{"formula": "Ge (Fd-3m, diamond, 298 K)", "source": "measured", "elastic constant C11 [GPa]": 124}
{"formula": "SiO2 (β-quartz, 873 K)", "source": "measured", "elastic constant C11 [GPa]": 118.4}
{"formula": "Pb (Fm-3m, fcc)", "source": "measured", "elastic constant C11 [GPa]": 46}
{"formula": "TiC0.91 (298 K)", "source": "measured", "elastic constant C11 [GPa]": 514.5}
{"formula": "KCl (Fm-3m, sylvite, 298 K)", "source": "measured", "elastic constant C11 [GPa]": 40.95}
{"formula": "Y3Fe2.66Ga2.34O12 (garnet, 300 K)", "source": "measured", "elastic constant C11 [GPa]": 284.7}
{"formula": "KCl (195 K)", "source": "measured", "elastic constant C11 [GPa]": 43.78}
{"formula": "NaCl", "source": "measured", "elastic constant C11 [GPa]": 49.44}
{"formula": "Ag (Fm-3m, fcc)", "source": "measured", "elastic constant C11 [GPa]": 123}
{"formula": "CdS (hexagonal)", "source": "measured", "elastic constant C11 [GPa]": 81.6}
{"formula": "Cd (hexagonal)", "source": "measured", "elastic constant C11 [GPa]": 110}
{"formula": "ZnS (302 K)", "source": "measured", "elastic constant C11 [GPa]": 97.6}